Reported measurements

Experiments find that HgS (hexagonal) has a density of 8.1 g/cm³.

Experiment gives Na (288 to 293 K) a density of 0.98 g/cm³.

Experiment gives Cu(N5)(N3) (173 K) a density of 2.623 g/cm³.

Experiments find that NaFePO4 (Pnma, marićite, calculated from X-ray cell) has a density of 3.64 g/cm³.

Experiment gives Pd (Fm-3m, native mineral) a density of 11.9 g/cm³.

Experiment gives NaMgF3 (Pnma, neighborite, calculated from lattice constants) a density of 3.06 g/cm³.

Experiments find that In2O3 (Ia-3, cubic (Tl2O3 type)) has a density of 7.18 g/cm³.

Experiment gives AgCN (cubic) a density of 4.8 g/cm³.

Experiment gives FeS2 (Pnnm, marcasite, from specific gravity of mineral) a density of 4.9 g/cm³.

Experiments find that Cu2SiS3 (hexagonal, high-temperature modification, experimental density) has a density of 3.81 g/cm³.

Experiments find that Sb (hex) has a density of 6.697 g/cm³.

Experiments find that CdGeP2 (I-42d, chalcopyrite, directly measured density) has a density of 4.626 g/cm³.

Experiment gives Ni2FeS4 (violarite) a density of 4.8 g/cm³.

Experiment gives CuFeO2 (R-3m, delafossite) a density of 5.41 g/cm³.

Experiment gives PrMg3 (Fm-3m, Fe3Al type) a density of 3.485 g/cm³.

Experiment gives Sn (denser allotrope) a density of 7.3 g/cm³.

Experiment gives Fe3S4 (Fd-3m, 300 K) a density of 4.079 g/cm³.

Experiments find that MnSO4(H2O)1 has a density of 2.9 g/cm³.

Experiments find that CaNa2(SO4)2 (glauberite) has a density of 2.86 g/cm³.

Experiments find that Sr3(PO4)2 has a density of 4.53 g/cm³.

Experiments find that CuCl (F-43m, nantokite, X-ray density) has a density of 4.134 g/cm³.

Experiment gives Sn2SI2 (β, orthorhombic) a density of 5.32 g/cm³.

Experiment gives W (polycrystal, forged or extruded, 298 K) a density of 19 g/cm³.

Experiments find that Cu (native mineral, printed as specific gravity) has a density of 8.8 g/cm³.